Experiment gives GaAs (slow component, for Cr, 973 to 1173 K) an activation energy of diffusion of 1.7 eV. Experiment gives CsI (for Xe, 473 to 823 K) an activation energy of diffusion of 1.14 eV. Experiments find that Zr0.858Ca0.142O2 (fluorite, tracer diffusion, for O) has an activation energy of diffusion of 1.53 eV. Experiments find that Fe (α (bcc), self-diffusion, for Fe) has an activation energy of diffusion of 2.5 eV. Experiments find that NiO (Fm-3m, NaCl type, for O) has an activation energy of diffusion of 5.6 eV. Experiment gives Al (for Al) an activation energy of diffusion of 1.32 eV. Experiments find that CsCl (for Cl, 553 to 733 K) has an activation energy of diffusion of 1.27 eV. Experiments find that Si (intrinsic, for Ga) has an activation energy of diffusion of 4.12 eV. Experiments find that Fe (γ, for P, 1553 to 1623 K) has an activation energy of diffusion of 3.0355 eV. Experiment gives Nb (for W, 2073 to 2473 K) an activation energy of diffusion of 3.98 eV. Experiments find that Cu (fcc, self-diffusion, for Cu) has an activation energy of diffusion of 2.1413 eV. Experiments find that NaCl (for I, 865 to 1009 K) has an activation energy of diffusion of 2.29 eV. Experiment gives Si (intrinsic, neutral vacancy term, for As) an activation energy of diffusion of 3.44 eV. Experiment gives Ca5(PO4)3F (fluorapatite, high-temperature term of two-term fit, for Ca, in the basal plane, 1000 to 1800 K) an activation energy of diffusion of 6 eV. Experiments find that InP (film, out-diffusion from Fe-doped substrate into growing LPE layer, simple erfc fit, for Fe, 873 to 983 K) has an activation energy of diffusion of 3.4 eV. Experiments find that Au (for Ag) has an activation energy of diffusion of 1.7458 eV. Experiments find that KCl (for Li, 773 to 1003 K) has an activation energy of diffusion of 1.52 eV. Experiment gives SiO2 (amorphous, for Ga) an activation energy of diffusion of 4.15 eV. Experiment gives PbS (S excess 1e18 cm-3, for S, 773 to 1023 K) an activation energy of diffusion of 1.2 eV. Experiments find that NbH0.78 (β, from mean time-of-stay, for H) has an activation energy of diffusion of 0.22 eV. Experiments find that Si (for Au, 974 to 1574 K) has an activation energy of diffusion of 2.05 eV. Experiment gives Ni (0-0.9 at.% Ti, for Ti, 1373 to 1573 K) an activation energy of diffusion of 2.65 eV. Experiments find that Mg (for Mg) has an activation energy of diffusion of 1.3963 eV. Experiment gives NaCl (for Br, 885 to 1021 K) an activation energy of diffusion of 2.66 eV. Experiments find that Fe (α, for C) has an activation energy of diffusion of 0.85861 eV. Experiment gives Si (for O, 773 to 1673 K) an activation energy of diffusion of 2.53 eV. Experiment gives Ti (β, for Ti, 1173 to 1853 K) an activation energy of diffusion of 1.5857 eV. Experiments find that Ti (beta, iodide Ti, for Cr, 1198 to 1473 K) has an activation energy of diffusion of 1.6348 eV. Experiments find that Si (for Cr, 1373 to 1523 K) has an activation energy of diffusion of 1 eV. Experiments find that Al (for H, 285 to 328 K) has an activation energy of diffusion of 0.57263 eV. Experiments find that Si (intrinsic, neutral-vacancy term, for As) has an activation energy of diffusion of 3.44 eV. Experiments find that PbO (oxide layer on oxidized Pb, above 488 C, for Pb, 761 to 853 K) has an activation energy of diffusion of 2.86 eV.